{"formula": "Ga0.926Ge0.074N0.966 (film, wurtzite, polycrystalline, sputtered at 200 C, EDS composition)", "source": "lab-measured", "unit cell": "a = 3.2 Å, c = 5.2 Å"}
{"formula": "Fe (α, bcc)", "source": "lab-measured", "unit cell": "a = 2.861 Å"}
{"formula": "Pr (Fm-3m, ccp, 298 K)", "source": "lab-measured", "unit cell": "a = 5.136 Å"}
{"formula": "MoO2 (monoclinic, distorted rutile)", "source": "lab-measured", "unit cell": "a = 5.611 Å, b = 4.856 Å, c = 5.628 Å"}
{"formula": "Pb5Bi18Se32 (monoclinic)", "source": "lab-measured", "unit cell": "a = 35.667 Å, b = 4.167 Å, c = 21.53 Å"}
{"formula": "Ir3Ti (Pm-3m, L1_2)", "source": "lab-measured", "unit cell": "a = 3.847 Å"}
{"formula": "Bi1.46Y0.54O3 (Fm-3m, powder, δ, defect fluorite, 298 K)", "source": "lab-measured", "unit cell": "a = 5.478 Å"}
{"formula": "CaAl12O19 (P63/mmc, hibonite (magnetoplumbite type))", "source": "lab-measured", "unit cell": "a = 5.564 Å, c = 21.892 Å"}
{"formula": "Ca3Al2(SiO4)3 (Ia-3d, garnet, synthetic, anhydrous)", "source": "lab-measured", "unit cell": "a = 11.85 Å"}
{"formula": "Bi2Sr1.5Ca1.5Cu2O8.22 (orthorhombic)", "source": "lab-measured", "unit cell": "c = 30.635 Å"}
{"formula": "CoSO4(H2O)6 (moorhouseite)", "source": "lab-measured", "unit cell": "a = 10 Å, b = 7.2 Å, c = 24.3 Å"}
{"formula": "CaY2Mg2Ge3O12 (Ia-3d, garnet)", "source": "lab-measured", "unit cell": "a = 12.307 Å"}